Experimental results

- XeF4 (solid, 298.15 K): heat capacity (measured) 118 J/(mol K)
- Pb (Fm-3m, fcc): heat capacity (measured) 26 J/(mol K)
- Pt (commercially pure, 273 K): heat capacity (measured) 26 J/(mol K)
- AgNO2 (298 K): heat capacity (measured) 79 J/(mol K)
- Ga2O3 (298 K): heat capacity (measured) 92 J/(mol K)
- Pd (mean, 99.5% commercial purity, 273 to 373 K): heat capacity (measured) 26 J/(mol K)
- CdO (298.15 K): heat capacity (measured) 44 J/(mol K)
- CsCl (298 K): heat capacity (measured) 53 J/(mol K)
- Ho (273 K): heat capacity (measured) 27 J/(mol K)
- ZrF4 (300 K): heat capacity (measured) 104 J/(mol K)
- KH2PO4 (I-42d, tetragonal): heat capacity (measured) 102 J/(mol K)
- MnO2 (P42/mnm, pyrolusite, 294 K): heat capacity (measured) 57 J/(mol K)
- BeSO4(H2O): heat capacity (measured) 126 J/(mol K)
- TlH2PO4 (298 K): heat capacity (measured) 124 J/(mol K)
- KAlSi3O8 (microcline, mean over range, 273 to 373 K): heat capacity (measured) 222 J/(mol K)
- Te (P3121, γ-Se type): heat capacity (measured) 26 J/(mol K)
- La (c.p.h., 298.15 K): heat capacity (measured) 26 J/(mol K)
- Fe2N (298 K): heat capacity (measured) 71 J/(mol K)
- B (298 K): heat capacity (measured) 11 J/(mol K)
- CoFe2O4 (298 K): heat capacity (measured) 153 J/(mol K)
- FeS2 (298.15 K): heat capacity (measured) 62 J/(mol K)
- CdO (300 K): heat capacity (measured) 42 J/(mol K)
- Np (Pnma, α, 300 K): heat capacity (measured) 30 J/(mol K)
- Co3O4 (298 K): heat capacity (measured) 123 J/(mol K)